| formula | monoclinic angle β [°], experimental |
|---|---|
| GeAs4Se (monoclinic) | 101 |
| Ru0.5Os0.5AsS (arsenopyrite type, 298 K) | 113 |
| CaTiO3 (perovskite, distorted perovskite, multiple cell) | 91 |
| NiTi (B19') | 98 |
| FeAsO4(H2O)3.5 (kankite) | 93 |
| Li2NiP2S6 | 104 |
| SrAl4O7 (α, monoclinic) | 106 |
| CaTiSiO5 (titanite, natural crystal, minor Nb and W; P21/a setting) | 114 |
| (NH4)4Mn9B2(OH)2(HPO4)4(PO4)6 (monoclinic, 173 K) | 108 |
| Pb2V2O7 (chervetite) | 106 |
| LiAs (monoclinic) | 117 |
| CdSiO3 | 94 |
| Mg(H2O)2(B2P2O8(OH)2)(H2O) (monoclinic) | 90 |
| Ba4Ge2Sb2Te10 (monoclinic) | 90 |
| CePO4 (monazite) | 104 |
| Na2Mn(SO4)2(H2O)2 (powder, kröhnkite type) | 106 |
| Y4I5C | 103 |
| FeY4S7 (Y5S7 type) | 106 |
| Cu3(OH)2(CO3)2 (azurite) | 92 |
| (NH4)(UO2)(SeO3)(HSeO3) (P21/n setting) | 97 |
| AlCl3 (AlCl3 type) | 71 |
| Na2MnF5 (298 K) | 109 |
| (H3O)2Fe(CN)5NO(H2O) | 83 |
| Pb5Sb8S17 (plagionite) | 107 |